Laboratory data

[lab-measured] I (4d, doublet unresolved, for I): core-level binding energy = 50 eV
[lab-measured] K (3p3/2 (M III), for K): core-level binding energy = 18.3 eV
[lab-measured] CsI (3p3/2, for I): core-level binding energy = 875.3 eV
[lab-measured] Fe (3s, for Fe): core-level binding energy = 91.2 eV
[lab-measured] Cd (N2,3 (4p), for Cd): core-level binding energy = 67 eV
[lab-measured] NiO (film, Ni 2p, component in electroplated nickel coating, for Ni): core-level binding energy = 854.6 eV
[lab-measured] DySb (Fm-3m, NaCl type, 4f, 5I final state, vs Fermi level, for Dy): core-level binding energy = 10.3 eV
[lab-measured] Pu (4f5/2 main line, for Pu): core-level binding energy = 435.1 eV